Reported measurements

Researchers measured MgAl2O4 ((100) face, 100 gf load, average over indenter orientations) and found that its Knoop hardness is 16.5 GPa.
Researchers measured SiC (ceramic, 1.65 wt% Al additive, hot pressed 1900 C, mixed polytypes) and found that its Knoop hardness is 20.1 GPa.
When NbN (cubic) is measured, the Knoop hardness is 13.7 GPa.
Researchers measured BeO and found that its Knoop hardness is 12.5 GPa.
Researchers measured SiC (ceramic, densified with 1.65 wt% Al at 2200 C, mixed 4H/6H/15R polytypes, 298 K) and found that its Knoop hardness is 19 GPa.
When (ZrO2)0.97(Y2O3)0.03 (ceramic, tetragonal, sintered, density 5.869 g/cm3) is measured, the Knoop hardness is 10.9 GPa.
Researchers measured Al2O3 (R-3c, corundum, 100 g load, average) and found that its Knoop hardness is 20 GPa.
When VB2 (hexagonal) is measured, the Knoop hardness is 27.5 GPa.